Experimental results

Experiments find that SiC (whisker, about 0.5 um diameter) has a linear thermal expansion coefficient of 4 10⁻⁶/K. Experiments find that Cu (mean linear coefficient, 273 to 373 K) has a linear thermal expansion coefficient of 16 10⁻⁶/K. Experiments find that LuAlO3 (perovskite, approximate average of literature data, along c, 298 K) has a linear thermal expansion coefficient of 5 10⁻⁶/K. Experiments find that Mg2SiO4 (ceramic, forsterite, refractory brick, 293 to 1773 K) has a linear thermal expansion coefficient of 11 10⁻⁶/K. Experiment gives BaTiO3 (at the Curie temperature, 395 K) a linear thermal expansion coefficient of 11 10⁻⁶/K. Experiment gives Si (cubic, 300 K) a linear thermal expansion coefficient of 2.4 10⁻⁶/K. Experiments find that Ir (Fm-3m, fcc, 298 to 1773 K) has a linear thermal expansion coefficient of 8.6 10⁻⁶/K. Experiment gives KCl (873 K) a linear thermal expansion coefficient of 55 10⁻⁶/K. Experiment gives LiB3O5 (smoothed by quadratic fit in temperature, along a, 473 K) a linear thermal expansion coefficient of 105 10⁻⁶/K. Experiment gives CrO2 (P42/mnm, polycrystal, rutile, agglomerated blocks, 373 K) a linear thermal expansion coefficient of -6 10⁻⁶/K. Experiment gives Al2O3 a linear thermal expansion coefficient of 7.6 10⁻⁶/K. Experiment gives Si3N4 (ceramic, typical engineering ceramic, 293 to 673 K) a linear thermal expansion coefficient of 3.2 10⁻⁶/K. Experiments find that C (Fd-3m, diamond, 773 K) has a linear thermal expansion coefficient of 3.8 10⁻⁶/K. Experiment gives SiC (hexagonal, along a, 700 to 750 K) a linear thermal expansion coefficient of 4.2 10⁻⁶/K. Experiment gives Ga (orthorhombic, 273 to 303 K) a linear thermal expansion coefficient of 18 10⁻⁶/K. Experiments find that Ni (polycrystal, annealed, commercial grade A) has a linear thermal expansion coefficient of 12 10⁻⁶/K. Experiment gives BeAl2O4 (chrysoberyl, along a, 298 K) a linear thermal expansion coefficient of 5.9 10⁻⁶/K. Experiments find that InSb (300 K) has a linear thermal expansion coefficient of 5.2 10⁻⁶/K. Experiments find that Al2CoCrFeNi (bcc, 293 to 303 K) has a linear thermal expansion coefficient of 8.8 10⁻⁶/K. Experiment gives Bi (along c) a linear thermal expansion coefficient of 17 10⁻⁶/K. Experiment gives Al6Si2O13 (ceramic, mullite, mean from 20 C, upper temperature illegible) a linear thermal expansion coefficient of 5 10⁻⁶/K. Experiments find that Zr2P2WO12 (ceramic, orthorhombic, no sintering additive, porous, about 73-76% dense, 298 to 1003 K) has a linear thermal expansion coefficient of -2.3 10⁻⁶/K. Experiments find that CaF2 (fluorite, 273 to 373 K) has a linear thermal expansion coefficient of 19 10⁻⁶/K. Experiment gives Be3Al2Si6O18 (beryl, along c, 298 K) a linear thermal expansion coefficient of -1.3 10⁻⁶/K. Experiments find that Tm (P63/mmc, hcp, in the basal plane) has a linear thermal expansion coefficient of 7.5 10⁻⁶/K. Experiments find that Re (mean coefficient, 1222 K) has a linear thermal expansion coefficient of 6.8 10⁻⁶/K. Experiments find that RbI (Fm-3m, NaCl structure, 283 K) has a linear thermal expansion coefficient of 39 10⁻⁶/K. Experiment gives B4C (mean over a temperature range) a linear thermal expansion coefficient of 5.5 10⁻⁶/K. Experiment gives C (graphite, average coefficient, in the basal plane) a linear thermal expansion coefficient of 1 10⁻⁶/K. Experiments find that La0.8Sr0.2MnO3 (oxygen-excess (3+δ), low-temperature range without chemical expansion, 298 to 673 K) has a linear thermal expansion coefficient of 14 10⁻⁶/K. Experiments find that PuO2 (Fm-3m, fluorite) has a linear thermal expansion coefficient of 9.3 10⁻⁶/K. Experiments find that WC (hexagonal, along c, 295 to 673 K) has a linear thermal expansion coefficient of 3.9 10⁻⁶/K.